The bandgap is 0.6 eV for Mn4Si7 and 0 eV for Ni2Si.